Measured properties

composition	elastic constant C44 (measured) [GPa]
NH4Cl (solid)	8.3
Mg1.86Fe1.08Ca0.06Al2Si3O12 (garnet, 298 K)	94
ZnSe (F-43m, zincblende)	39
Fe0.813Ga0.187	123
Mo (bcc, listed beside 0 K calculations)	109
Th (Fm-3m, fcc, adiabatic, 300 K)	48
Si3N4 (P63/m, β, whiskers)	124
Cr (adiabatic, 298 K)	101
RbBr (260 K)	3.8
Ti (hexagonal, adiabatic, 298 K)	47
Si3N4 (β)	124
RbBr (Fm-3m, NaCl type, 298 K)	3.8
Au (Fm-3m, fcc, 298 K)	42
GaAs (adiabatic, n-type 1e16 to 1e18 cm-3, median of measurements, 300 K)	59
CaMgSiO4 (monticellite (olivine), 298 K)	51
Gd (P63/mmc, α, close-packed hexagonal, 300 K)	21